Values from experiment

## CoPd
Experimental results
magnetic order: ferromagnetic

## Ce1.2Mo6S8 (ceramic, Chevrel phase)
Experimental results
magnetic order: antiferromagnetic

## SmTe3 (at very low temperatures)
Experimental results
magnetic order: antiferromagnetic

## Cs2FeF5(H2O) (Cmcm)
Experimental results
magnetic order: antiferromagnetic

## CuFe2O4 (amorphous)
Experimental results
magnetic order: ferrimagnetic

## USb2 (tetragonal)
Experimental results
magnetic order: antiferromagnetic

## Li0.5Fe2.5O4 (inverse spinel)
Experimental results
magnetic order: ferrimagnetic

## FeO(OH) (akaganeite (beta))
Experimental results
magnetic order: antiferromagnetic

## EuNiO3 (perovskite)
Experimental results
magnetic order: antiferromagnetic

## URhAl
Experimental results
magnetic order: ferromagnetic

## FeO (type II)
Experimental results
magnetic order: antiferromagnetic

## URh2Si2 (collinear + - + - type)
Experimental results
magnetic order: antiferromagnetic

## Na2NiFeF7
Experimental results
magnetic order: ferrimagnetic

## UGa
Experimental results
magnetic order: antiferromagnetic

## MnTa2O6 (Pbcn, columbite)
Experimental results
magnetic order: antiferromagnetic

## Cr0.944Fe0.051Mn0.005 (Cr-Fe5.5Mn0.5 taken as wt%)
Experimental results
magnetic order: antiferromagnetic

## MnS (distorted NaCl type)
Experimental results
magnetic order: antiferromagnetic

## Ni56Mn19Ga25 (film, sputtered, partly amorphous, approximate composition)
Experimental results
magnetic order: ferromagnetic

## V(Cr(CN)6)0.86(H2O)2.8
Experimental results
magnetic order: ferrimagnetic

## Ce5Rh4
Experimental results
magnetic order: antiferromagnetic

## Fe7C3
Experimental results
magnetic order: ferromagnetic

## FeCr2Se4 (C2/m)
Experimental results
magnetic order: antiferromagnetic

## NaO2
Experimental results
magnetic order: antiferromagnetic

## MnS
Experimental results
magnetic order: antiferromagnetic

## Nd0.5Sr0.5MnO3 (CE-type, coexisting with A-type)
Experimental results
magnetic order: antiferromagnetic

## Tm (below 32 K, zero field)
Experimental results
magnetic order: ferrimagnetic

## EuZn2As2 (polycrystal)
Experimental results
magnetic order: antiferromagnetic

## Fe2O3 (α (haematite), below 256 K; weakly ferromagnetic (canted) above)
Experimental results
magnetic order: antiferromagnetic

## Fe0.8Cu0.2 (polycrystal, bcc, nanocrystalline, mechanically alloyed metastable solid solution)
Experimental results
magnetic order: ferromagnetic

## (Bi0.75Fe0.25)2Se3 (2 K)
Experimental results
magnetic order: ferromagnetic

## MnAl (τ, disordered fcc, near-stoichiometric composition, disordered)
Experimental results
magnetic order: antiferromagnetic

## ZnFe2O4 (Fd-3m, normal spinel, annealed)
Experimental results
magnetic order: antiferromagnetic